Experimental results

Experiments find that Ge (Fd-3m, diamond) has an elastic constant C11 of 129 GPa.